formula	activation energy of ionic conduction (measured) [kJ/mol]
La0.51Li0.34TiO2.94 (for Li)	35
NaAl11O17 (β-alumina, approximate value, for Na, in the basal plane)	17
Li10.35Ge1.35P1.65S12 (Li10GeP2S12 type, for Li)	27
(ZrO2)0.9(Sc2O3)0.1 (fluorite, for O)	62
Ag2HgI4 (I, total cationic conductivity, for Ag)	36
(CeO2)0.9(Gd2O3)0.1 (for O, 773 to 973 K)	70
(CeO2)0.9(Gd2O3)0.1 (Fm-3m, fluorite, for O)	70
Li2.9PO3.3N0.46 (amorphous, for Li)	52
Li3.45Sn0.09Si0.36P0.55S4 (Li10GeP2S12 type, for Li)	19
Li1.5Al0.5Ti1.5(PO4)3 (ceramic, NASICON type, bulk (grain) component, for Li)	29
SrCe0.95Tb0.05O3 (in dry 5% H2 + 95% He, for H, 773 to 1173 K)	54
Li10Si0.5Sn0.5P2S12 (Li10GeP2S12 type, for Li)	28
Li3.70Ge0.85W0.15O4 (polycrystal, for Li)	40
LiSbO3 (film, (011)-oriented sol-gel film, high-temperature region, anomalously low, for Li, 793 to 853 K)	10.9
NaF (intrinsic, for Na)	216
NaI (extrinsic)	59
Li7P3S11 (glass-ceramic, for Li)	17
Li3.325P0.935S4 (for Li)	30.2
Li6BaLa2Ta2O12 (polycrystal, garnet-related, for Li)	39
Li7P3S11 (amorphous, 70Li2S-30P2S5 glass, for Li)	39
NaF (intrinsic)	216
NaAl11O17 (P63/mmc, beta alumina, from Arrhenius fit of conductivity times T, for Na, 123 to 1093 K)	15.8
K0.02Na0.98AlSi3O8 (powder, low albite, cold-pressed powder, 10 kHz, ionic mechanism favoured but not proven, 673 to 1173 K)	82
NaAlSi3O8 (powder, high albite, cold-pressed powder, 10 kHz, prepared at 600 C and 1 kb H2O, ionic mechanism favoured but not proven, 673 to 1173 K)	70
Li10GeP2S12 (Li10GeP2S12 type, for Li, 173 to 373 K)	24
CuPb3Br7 (for Cu)	22
NaCl (intrinsic, for Na, 833 to 1073 K)	173
LiBr(H2O) (on cooling, for Li)	68
Li0.8Sc0.9Nb0.1O2 (ceramic, total conductivity, bulk plus grain boundary, for Li)	85